BaGa₂SiS₆
Gap: 3.75 eV

Cu₂SiS₃
Gap: 2.56 eV

UIr₂Si₂
Gap: 0 eV

Ce₃Br(SiS₄)₂
Gap: 2.82 eV